Q: What refractive index has been measured for MgCO3(H2O)5 (at 589 nm, lansfordite, natural crystals from Atlin, greatest principal value)?
A: 1.507.

Task: give the experimental result for NiO (in the visible, 298 K).
Answer: refractive index 2.26

Task: give the experimental result for LiNbO3 (at 2120 nm, along c).
Answer: refractive index 2.1227

Q: What refractive index has been measured for LaF3 (film, at 248 nm)?
A: 1.59.

Q: What refractive index has been measured for Al2O3 (R-3c, at 546 nm, sapphire, in the basal plane, 293 K)?
A: 1.7708.

Task: give the experimental result for Mn(UO2)2(PO4)2(H2O)8 (P21/c, at 589 nm, lehnerite, greatest principal value).
Answer: refractive index 1.607

Task: give the experimental result for Ta2O5 (film, at 550 nm, ion-beam sputtered, annealed).
Answer: refractive index 2.153

Task: give the experimental result for Mo (at 610 nm, 298 K).
Answer: refractive index 3.68

Q: What refractive index has been measured for C (at 600 nm, diamond)?
A: 2.41.

Task: give the experimental result for NaAlSi3O8 (at 589 nm, albite, single listed value).
Answer: refractive index 1.53

Q: What refractive index has been measured for Ca2.50Na0.84K0.06Al6.11Si11.94O36(H2O)16.98 (levyne, along c)?
A: 1.498.

Q: What refractive index has been measured for Mg(OH)2 (at 589 nm, brucite, anisotropic crystal)?
A: 1.57.